Ba2Ti9O20 (ceramic, microwave frequency, citrate route, sintered 1300 C/10 h) | experimental | static permittivity 37
Ba2NaNb5O15 (unclamped, along a) | experimental | static permittivity 246
NaCl (100 Hz to 25 GHz, 298 K) | experimental | static permittivity 5.9
Pb3MgNb2O9 (298 K) | experimental | static permittivity 20000